Reported measurements

| formula | bond length [Å], lab-measured |
|---|---|
| Co2P4O12 (C2/c, powder, mean M-O distance, second of two six-coordinated cation sites, for Co-O) | 2.1 |
| BN (P63mc, wurtzite, mean of 4 bonds, for B-N) | 1.6 |
| Cu3(PO4)2 (P-1, stranskiite type, shortest bond at octahedral Cu(1) site, for Cu-O) | 1.9 |
| RuO2 (P42/mnm, rutile, for Ru-O) | 2 |